[measured] YVO4 (I41/amd, at 1064 nm, zircon, Nd-doped, along c): refractive index = 2.2
[measured] K2Cu2O(SO4)2 (at 589 nm, greatest principal value): refractive index = 1.7
[measured] KCl: refractive index = 1.5
[measured] LaF3 (at 435.83 nm, hexagonal, in the basal plane): refractive index = 1.6
[measured] W (at 579 nm): refractive index = 2.8
[measured] Be(AlO2)2 (at 589 nm, least principal value): refractive index = 1.7
[measured] PbTe (at 124 nm): refractive index = 0.66
[measured] ZnSe (at 1150 nm, CVD material): refractive index = 2.5